Measured properties

composition, source, electron mobility [cm²/(V s)]
"ZnSe (undoped, 300 K)", experimental, 530
"InP (5e+15 carriers per cm³, n-type, untreated, Hall)", experimental, 4800
"ZnO (film, 3.1e+17 carriers per cm³, n-type, grown at 25 mTorr oxygen on sapphire, Hall, 80 K)", experimental, 3.36
"ZnO (film, 2.9e+20 carriers per cm³, n-type, Ti-doped 1.6 at.%, ALD at 200 C)", experimental, 20.4